In the laboratory, Co (at dilute Fe57 nuclei in Co host, for Fe, 0 K) shows a hyperfine field of 31 T.

In the laboratory, Li0.61Ti0.29Fe2.07O4 (powder, spinel, tetrahedral A site, for Fe, 298 K) shows a hyperfine field of 48 T.

According to lab measurements, Fe2O3 (R-3c, hematite (α), for Fe, 77 K) has a hyperfine field of 54 T.

According to lab measurements, Mg0.9Y0.1Fe1.967O4 (powder, spinel, octahedral B site, average of distribution, fine-grained sol-gel powder, for Fe, 10 K) has a hyperfine field of 52 T.